Reported measurements

- SiO2 (amorphous, vitreous silica, load 30-100 g): Vickers hardness (lab-measured) 710 kgf/mm²